Values from experiment

| compound | formation enthalpy [kcal/mol], experimental |
|---|---|
| UO3 (γ, orthorhombic) | -292.6 |
| Na2HPO4 (298 K) | -417.4 |
| NaCl (from solid metal and gaseous halogen) | -98.43 |
| YbAs (Fm-3m, NaCl structure) | -61.8 |
| CuSO4(H2O) | -259.2 |
| PtI4 | -21.1 |
| (NH4)2S2O8 | -392.9 |
| Ca3Al2O6(CaSO4)(H2O)12 (298 K) | -2096.4 |
| B2S3 (298 K) | -61 |
| CoSe (298 K) | -14.6 |
| CeS (298 K) | -118 |
| RbCl (298 K) | -103.4 |